{"formula": "HfN", "source": "measured", "thermal conductivity [W/(m K)]": 13}
{"formula": "B4C (hexagonal, 293 to 698 K)", "source": "measured", "thermal conductivity [W/(m K)]": 21}
{"formula": "BeO (ceramic, substrate ceramic)", "source": "measured", "thermal conductivity [W/(m K)]": 290}
{"formula": "Si3N4 (ceramic, hot-pressed, typical value, 873 K)", "source": "measured", "thermal conductivity [W/(m K)]": 22}
{"formula": "AlN (P63mc, ceramic, wurtzite, sintered with YLiO2-CaO additive, 1600 C)", "source": "measured", "thermal conductivity [W/(m K)]": 170}
{"formula": "Sc1.94Yb0.06O3 (3 mol% Yb-doped)", "source": "measured", "thermal conductivity [W/(m K)]": 6.4}
{"formula": "WC (293 K)", "source": "measured", "thermal conductivity [W/(m K)]": 120}
{"formula": "U0.8Pu0.2O1.97 (1273 K)", "source": "measured", "thermal conductivity [W/(m K)]": 2.5}
{"formula": "La3S4 (1273 K)", "source": "measured", "thermal conductivity [W/(m K)]": 2.1}
{"formula": "Al2O3 (ceramic)", "source": "measured", "thermal conductivity [W/(m K)]": 17.3}
{"formula": "Se (amorphous, 298 K)", "source": "measured", "thermal conductivity [W/(m K)]": 0.519}
{"formula": "Al2O3 (corundum, 1773 K)", "source": "measured", "thermal conductivity [W/(m K)]": 5.8}
{"formula": "VN (cubic)", "source": "measured", "thermal conductivity [W/(m K)]": 11.3}
{"formula": "Bi2Te3 (along c)", "source": "measured", "thermal conductivity [W/(m K)]": 1.29}
{"formula": "Be (298 K)", "source": "measured", "thermal conductivity [W/(m K)]": 188.4}
{"formula": "I (300 K)", "source": "measured", "thermal conductivity [W/(m K)]": 0.45}
{"formula": "H2O (ice, solid (ice))", "source": "measured", "thermal conductivity [W/(m K)]": 2.2}
{"formula": "ZrO2 (ceramic, mean over 77-300 K, 77 to 300 K)", "source": "measured", "thermal conductivity [W/(m K)]": 3}
{"formula": "Sb (300 K)", "source": "measured", "thermal conductivity [W/(m K)]": 24.3}
{"formula": "Al2O3 (ceramic, 96% alumina ceramic, 298 to 573 K)", "source": "measured", "thermal conductivity [W/(m K)]": 20.9}
{"formula": "HoB4 (ceramic, sintered, 22-30% porous, corrected to zero porosity, 298 K)", "source": "measured", "thermal conductivity [W/(m K)]": 27.69}
{"formula": "Zn (293 K)", "source": "measured", "thermal conductivity [W/(m K)]": 112.2}
{"formula": "Cr (at STP)", "source": "measured", "thermal conductivity [W/(m K)]": 91}
{"formula": "H2O (ice, approximate value)", "source": "measured", "thermal conductivity [W/(m K)]": 2}